Measured properties

Ga2O3 | measured | melting point 1800 °C
TlBiS2 | measured | melting point 740 °C
TaC0.982 | measured | melting point 3880 °C
Cu (pure, oxygen-free) | measured | melting point 1080 °C